CaC2 (for C-C) was studied experimentally, and its bond length equals 1.2 Å. As measured, TiOF2 (O and F randomly distributed, for Ti-F) is found to have a bond length of 1.9 Å. As measured, Li2SiO3 (Cmc21, average to bridging oxygen, for Si-O) is found to have a bond length of 1.7 Å. As measured, MgCl2 (CdX2 type (layered), for Mg-Cl) is found to have a bond length of 2.5 Å. As measured, Ni5SnB2O10 (Pnma, B(1) site, one of three distances, for B-O) is found to have a bond length of 1.4 Å. Zn2TiO4 (Fd-3m, spinel, for Zn-O) was studied experimentally, and its bond length equals 2.1 Å. Pr1.2Sr1.8Mn2O7 (polycrystal, apical Mn-O(2), for Mn-O, 298 K) was studied experimentally, and its bond length equals 2 Å. CaC2 (tetragonal CaC2 (I), for Ca-C) was studied experimentally, and its bond length equals 2.6 Å. Co81P19 (amorphous, for P-Co) was studied experimentally, and its bond length equals 2.3 Å. As measured, Ca0.9Mg0.1CO3 (R-3c, calcite, for C-O) is found to have a bond length of 1.3 Å. As measured, K2MoO(O2)F4(H2O) (within peroxo ligand, for O-O) is found to have a bond length of 1.4 Å. NaCa2Al5Si5O20(H2O)6 (thomsonite, mean of four bonds, tetrahedral site Al1, for Al-O) was studied experimentally, and its bond length equals 1.7 Å. Na2Cr2O7(H2O)2 (P21, shortest Na-O distance, Na(3)-O(11), for Na-O) was studied experimentally, and its bond length equals 2.3 Å. As measured, TiH2 (Fm-3m, fluorite, for Ti-H) is found to have a bond length of 1.9 Å. As measured, Al7Te10 (Al(II)-Al(II) bond linking double barrelane units, for Al-Al) is found to have a bond length of 2.6 Å. As measured, Y (for Y-Y) is found to have a bond length of 3.6 Å.